Values from experiment

According to lab measurements, BeCl2 (298 K) has a heat capacity of 62 J/(mol K). According to lab measurements, HfSi2 (298.15 K) has a heat capacity of 67 J/(mol K). In the laboratory, Ta2O5 (compressed pellets, 294.2 K) shows a heat capacity of 134 J/(mol K). In the laboratory, Sb (gray, 298 K) shows a heat capacity of 25 J/(mol K). According to lab measurements, Cu (mean over 0 to 100 C, 273 to 373 K) has a heat capacity of 25 J/(mol K). In the laboratory, PuF3 (242Pu isotope, 298.15 K) shows a heat capacity of 93 J/(mol K). According to lab measurements, CuCl (298 K) has a heat capacity of 50 J/(mol K). According to lab measurements, K (273 to 295 K) has a heat capacity of 31 J/(mol K). In the laboratory, Cu (Fm-3m, fcc, 293 K) shows a heat capacity of 24 J/(mol K). According to lab measurements, ZnS (298 K) has a heat capacity of 46 J/(mol K). In the laboratory, SiC (ceramic, α, pressureless-sintered dense commercial ceramic) shows a heat capacity of 27 J/(mol K). In the laboratory, Eu shows a heat capacity of 27 J/(mol K). In the laboratory, Cu2S (298 K) shows a heat capacity of 76 J/(mol K). According to lab measurements, Gd3Ga5O12 (garnet, undoped, approximate) has a heat capacity of 374 J/(mol K). In the laboratory, C (polycrystal, diamond, 323 K) shows a heat capacity of 7.1 J/(mol K). According to lab measurements, Al6Si2O13 (mullite, 298 K) has a heat capacity of 325 J/(mol K). According to lab measurements, Pt (mean over the temperature range, 293 to 373 K) has a heat capacity of 26 J/(mol K). According to lab measurements, Pd (Fm-3m, fcc) has a heat capacity of 26 J/(mol K). In the laboratory, ZnO (hexagonal) shows a heat capacity of 41 J/(mol K). In the laboratory, NaF (298 K) shows a heat capacity of 47 J/(mol K). According to lab measurements, Fe (293 K) has a heat capacity of 25 J/(mol K). According to lab measurements, CaAl2Si2O8 (anorthite, 298 K) has a heat capacity of 212 J/(mol K). In the laboratory, ThO2 (298 K) shows a heat capacity of 62 J/(mol K). In the laboratory, VO (Fm-3m, NaCl type, 298.15 K) shows a heat capacity of 46 J/(mol K). In the laboratory, KTcO4 (298 K) shows a heat capacity of 123 J/(mol K). In the laboratory, SiO2 (crII, 298.15 K) shows a heat capacity of 45 J/(mol K). In the laboratory, Bi2S3 (298.15 K) shows a heat capacity of 122 J/(mol K). According to lab measurements, CdF2 (298.15 K) has a heat capacity of 67 J/(mol K). In the laboratory, Na3PO4 (298 K) shows a heat capacity of 150 J/(mol K). According to lab measurements, Si3N4 (β, 300 K) has a heat capacity of 100 J/(mol K). In the laboratory, In (tetragonal, 293 K) shows a heat capacity of 27 J/(mol K). In the laboratory, NaAlO2 (298 K) shows a heat capacity of 73 J/(mol K).